Reported measurements

composition, source, bond length [Å]
"CaSO4(H2O)2 (gypsum, for S-O)", measured, 1.472
"LiMoO2AsO4 (Pna21, shortest of four As-O distances, for As-O)", measured, 1.682
"Na2SiO3 (mean over SiO4 tetrahedra, for Si-O)", measured, 1.632
K2PbCo(NO2)6 (for N-O), measured, 1.236
"S4N4Cl2 (P21/c, for S-Cl)", measured, 2.18
"CsSnCl3 (monoclinic, average of the three bonds in the pyramidal Sn(II) site, for Sn-Cl)", measured, 2.52
"BeCl2 (tetrahedral metal coordination, for Be-Cl)", measured, 2.026
"FeAs2 (loellingite, for As-As)", measured, 2.488
"KBr (for K-Br, 1003 K)", measured, 3.405
"PbBi2S4 (galenobismuthite, shortest, six-coordinated Bi site, for Bi-S)", measured, 2.63
"LiCo6Ge6 (P6/mmm, for Li-Co)", measured, 3.18
"KLi2BO3 (Pnma, longest of the three B-O bonds, for B-O)", measured, 1.379
"As (α, for As-As)", measured, 2.52
"Ca4AlSi(SO4)F13(H2O)12 (Fd-3, chukhrovite, shorter of two Ca-F distances, for Ca-F)", measured, 2.361
"Fe2SiO4 (Pnma, olivine, mean over the tetrahedron, for Si-O)", measured, 1.636
"ZrO2 (monoclinic baddeleyite, to 3-coordinated O, for Zr-O)", measured, 2.07
LiF (for Li-F), measured, 2.01
NiPS3 (for Ni-S), measured, 2.41
"Mn3GaC (polycrystal, cubic antiperovskite, for Mn-C, 300 K)", measured, 1.923
"K2MoO2F4(H2O) (P21/c, for Mo-O)", measured, 1.71
"RbCl (Fm-3m, rock salt, for Rb-Cl)", measured, 3.28
"NH4I3 (longer bond of asymmetric I3- anion, for I-I)", measured, 3.1
"Gd3Al5O12 (garnet, tetrahedral Al site, for Al-O)", measured, 1.781
Cs2Re2Br8 (for Re-Re), measured, 2.228
CsCl (for Cs-Cl), measured, 3.566
"LiDy(PO3)4 (C2/c, shortest Dy-O in DyO8 polyhedron, for Dy-O, 298 K)", measured, 2.293
"(NH4)3F(MoO(O2)F4) (Pbca, shortest Mo-F, for Mo-F)", measured, 1.91
"CrF2 (distorted rutile, 4 short bonds of distorted octahedron, for Cr-F)", measured, 2
"Na2Pd(CN)4(H2O)3 (second of two Pd environments, for C-N)", measured, 1.153
"Fe4Al13 (shortest of several distances, for Fe-Al)", measured, 2.26
"AuSe (C2/m, β, Au(III) site, for Au-Se)", measured, 2.5
"SiO2 (amorphous, approximate, for Si-O)", measured, 1.6